Zr3Al3C5 is a metal (Eg = 0 eV).

Zr2Ir is a metal (Eg = 0 eV).

ZrNi2Sn is metallic, so its forbidden gap is 0 eV.

Os2Zr is a metallic conductor, and has no forbidden gap.